Laboratory data

Experiments find that CuHgSI (orthorhombic, low-temperature) has a unit cell of a = 7.18 Å, b = 8.34 Å, c = 6.99 Å.